Reported measurements

According to lab measurements, K2O (Fm-3m, anti-fluorite, 298 K) has a unit cell of a = 6.45 Å.
In the laboratory, Ta3O7F (orthorhombic) shows a unit cell of b = 3.935 Å.
According to lab measurements, Tl0.6LaSrCu1.4O5 (P4/mmm, powder, TlBa2CuO5 type, nominal composition) has a unit cell of a = 3.771 Å, c = 8.853 Å.
In the laboratory, Ag2S (Im-3m, cubic (argentite), high-temperature phase, above 179 C) shows a unit cell of a = 4.88 Å.
According to lab measurements, Fe (Fm-3m, γ (ccp), 1183 K) has a unit cell of a = 3.647 Å.
In the laboratory, TaSe2 (P-3m1, CdI2 type) shows a unit cell of a = 3.48 Å.
According to lab measurements, CdS (P63mc, greenockite (wurtzite type)) has a unit cell of a = 4.142 Å, c = 6.724 Å.
In the laboratory, Sm2Si2O7 (P41, low-temperature form) shows a unit cell of a = 6.695 Å, c = 24.4 Å.
In the laboratory, Na0.2Ca2.9Al2O6 (P213, cubic C_II, 2.4% Na2O, approximate composition) shows a unit cell of a = 15.248 Å.
In the laboratory, Cr1.95Fe0.05Al (298 K) shows a unit cell of a = 2.995 Å, c = 8.658 Å.
In the laboratory, Na2CuGaF7 (monoclinic weberite type (Z = 8), 298 K) shows a unit cell of a = 12.325 Å, b = 7.318 Å, c = 12.78 Å.
In the laboratory, CsAgScF6 (Fd-3m, RbNiCrF6 type) shows a unit cell of a = 10.79 Å.
According to lab measurements, TlSb5S8 (parapierrotite) has a unit cell of a = 8.02 Å, b = 19.35 Å, c = 9.03 Å.
In the laboratory, (NH4)2KMnF6 (monoclinic distorted elpasolite) shows a unit cell of a = 6.153 Å, b = 6.151 Å, c = 9.346 Å.
According to lab measurements, CoSb (P63/mmc, NiAs type, 298 K) has a unit cell of a = 3.866 Å, c = 5.188 Å.
According to lab measurements, PrH2 (fcc) has a unit cell of a = 5.517 Å.